Measured properties

Mo (bcc) by measurement -> Young's modulus 324.9 GPa
Ta (polycrystal, 298 K) by measurement -> Young's modulus 176 GPa
Cu0.656Zn0.344 (polycrystal, 65 Cu, 35 Zn by weight, annealed) by measurement -> Young's modulus 103 GPa
Sc (hexagonal, 298 K) by measurement -> Young's modulus 79.4 GPa
TiC (fibre) by measurement -> Young's modulus 450 GPa
Cu (commercial-purity copper CA110) by measurement -> Young's modulus 119 GPa
SiC (ceramic, 1260 K) by measurement -> Young's modulus 400 GPa
Pt0.697Ir0.303 (298 K) by measurement -> Young's modulus 263.3 GPa
Ni0.96Co0.04 by measurement -> Young's modulus 215 GPa
BaTiO3 (ceramic, piezoelectric ceramic, density 5.5 g/cm3) by measurement -> Young's modulus 110 GPa
Al2O3 (FP fibre, supplier's data) by measurement -> Young's modulus 380 GPa
Al (along [100], 298 K) by measurement -> Young's modulus 64 GPa
Th (low reliability, 298 K) by measurement -> Young's modulus 72.8 GPa
BN (ceramic, hexagonal, hot-pressed, 97% BN, parallel to molding pressure, 973 K) by measurement -> Young's modulus 10.6 GPa
Y2SiO5 (C2/c, ceramic, X2) by measurement -> Young's modulus 123 GPa
Ti2AlC (polycrystal) by measurement -> Young's modulus 277 GPa
(ZrO2)0.92(Y2O3)0.08 (ceramic, cubic, 98% dense, microwave sintered) by measurement -> Young's modulus 210 GPa
Ni (from elastic compliances, along [100]) by measurement -> Young's modulus 125 GPa
Ag (Fm-3m, fcc, annealed, 298 K) by measurement -> Young's modulus 82 GPa
TiCoSb (polycrystal, half-Heusler, spark plasma sintered) by measurement -> Young's modulus 196 GPa
Ti by measurement -> Young's modulus 120.2 GPa
(PbMg0.3333Nb0.6667O3)0.58(PbTiO3)0.42 (1/s11E, constant field, perpendicular to poling axis) by measurement -> Young's modulus 106 GPa
ZnSe (polycrystal, hot-pressed Irtran, 298 K) by measurement -> Young's modulus 71 GPa
Cr2Nb (Laves, approximate value, 298 K) by measurement -> Young's modulus 220 GPa